Measured properties

compound	unit cell (lab-measured)
Na3.10Eu2.90GaAs4 (hexagonal, 200 K)	a = 9.557 Å, c = 7.432 Å
SnO2 (tP6)	a = 4.74 Å
HoP5O14 (monoclinic II)	a = 12.92 Å, b = 12.8 Å
Rb2B7H5O14 (P21/n setting, 298 K)	a = 8.047 Å, b = 11.785 Å, c = 13.952 Å
Ga2.8O3.5N0.5 (Fd-3m, cubic spinel)	a = 8.2 Å
Ce (P63/mmc, dhcp, 298 K)	a = 3.68 Å, c = 11.86 Å
TiCr2 (Fd-3m, α, C15, MgCu2 type, Ti-rich side of homogeneity range)	a = 6.944 Å
Cd2InSe3Br (P63mc, wurtzite type)	a = 4.209 Å, c = 6.882 Å
BaNiO2 (orthorhombic)	a = 5.73 Å, c = 4.73 Å
Ca(OH)2 (P-3m1, C6)	a = 3.59 Å, c = 4.94 Å
Rb6P6O18(RbNO3)(H2O)	a = 9.983 Å, b = 10.012 Å, c = 6.759 Å
LiMoO2	a = 2.866 Å, c = 15.474 Å
Ca9PbCO3(PO4)6 (P63/m, H5_7 type)	a = 9.43 Å, c = 6.89 Å
Y2HfS5 (orthorhombic)	a = 11.459 Å, b = 7.221 Å, c = 7.721 Å
CsCu4S3 (P4/mmm)	a = 3.975 Å, c = 9.689 Å
Y2(SO4)3(H2O)8 (monoclinic)	a = 18.2 Å, b = 6.7 Å, c = 13.471 Å